Reported measurements

Sn was studied experimentally, and its linear thermal expansion coefficient equals 23 10⁻⁶/K. As measured, LiAlSiO4 (in the basal plane, 673 K) is found to have a linear thermal expansion coefficient of 8.2 10⁻⁶/K. As measured, ZnS is found to have a linear thermal expansion coefficient of 6.6 10⁻⁶/K. As measured, Si3N4 (β, 273 to 1273 K) is found to have a linear thermal expansion coefficient of 3.2 10⁻⁶/K. As measured, MgO (Fm-3m, periclase) is found to have a linear thermal expansion coefficient of 13 10⁻⁶/K. Pt (273 to 1273 K) was studied experimentally, and its linear thermal expansion coefficient equals 10 10⁻⁶/K. As measured, Ni (693 to 1263 K) is found to have a linear thermal expansion coefficient of 17 10⁻⁶/K. Sr0.7Ce0.3Mn0.9Cr0.1O3 (ceramic, apparent average in air, oxygen-nonstoichiometric, 550 to 950 K) was studied experimentally, and its linear thermal expansion coefficient equals 12 10⁻⁶/K. SiO2 (α-cristobalite, mean over range including the alpha-beta transition, 293 to 573 K) was studied experimentally, and its linear thermal expansion coefficient equals 50 10⁻⁶/K. Ag (fcc, 273 to 373 K) was studied experimentally, and its linear thermal expansion coefficient equals 19 10⁻⁶/K. SiO2 (faujasite, 298 K) was studied experimentally, and its linear thermal expansion coefficient equals -4.2 10⁻⁶/K. As measured, Au (600 K) is found to have a linear thermal expansion coefficient of 16 10⁻⁶/K. MgS (cubic) was studied experimentally, and its linear thermal expansion coefficient equals 15 10⁻⁶/K. BaCe0.8Y0.2O3 (dry, oxygen-deficient (O3-delta)) was studied experimentally, and its linear thermal expansion coefficient equals 9.9 10⁻⁶/K. As measured, CsBr (293 K) is found to have a linear thermal expansion coefficient of 47 10⁻⁶/K. As measured, HfB2 (ceramic, mean up to the stated temperature) is found to have a linear thermal expansion coefficient of 5.5 10⁻⁶/K. BN (P63/mmc, hexagonal (graphite-like), in the basal plane, 300 K) was studied experimentally, and its linear thermal expansion coefficient equals -2.7 10⁻⁶/K. (Yb0.25Y0.25Lu0.25Er0.25)2SiO5 (along b) was studied experimentally, and its linear thermal expansion coefficient equals 8.1 10⁻⁶/K. As measured, LaNbO4 (C2/c, fergusonite, doped with 2 mol% Ca, on cooling, 298 to 773 K) is found to have a linear thermal expansion coefficient of 12 10⁻⁶/K. As measured, Mo2C (β, mean coefficient) is found to have a linear thermal expansion coefficient of 7.8 10⁻⁶/K. As measured, Ta (600 K) is found to have a linear thermal expansion coefficient of 6.9 10⁻⁶/K. As measured, TiO2 (brookite, natural sample, along c, 298 to 898 K) is found to have a linear thermal expansion coefficient of 11 10⁻⁶/K. As measured, MnF2 (in the basal plane, 300 K) is found to have a linear thermal expansion coefficient of 3.5 10⁻⁶/K. As measured, GaNi (provisional recommended values, 1000 K) is found to have a linear thermal expansion coefficient of 24 10⁻⁶/K. Ir (powder, 825 K) was studied experimentally, and its linear thermal expansion coefficient equals 7.8 10⁻⁶/K. AgCl was studied experimentally, and its linear thermal expansion coefficient equals 30 10⁻⁶/K. As measured, Ge (Fd-3m, diamond, 300 K) is found to have a linear thermal expansion coefficient of 5.5 10⁻⁶/K. Al (200 K) was studied experimentally, and its linear thermal expansion coefficient equals 20 10⁻⁶/K. TiB2 (hexagonal) was studied experimentally, and its linear thermal expansion coefficient equals 6.4 10⁻⁶/K. As measured, Cu (fcc, 293 to 373 K) is found to have a linear thermal expansion coefficient of 16 10⁻⁶/K. As measured, AgInSe2 (I-42d, powder, chalcopyrite, along a, 751 K) is found to have a linear thermal expansion coefficient of -4.1 10⁻⁶/K. As measured, W (approximate mean, up to 2100 C) is found to have a linear thermal expansion coefficient of 5.5 10⁻⁶/K.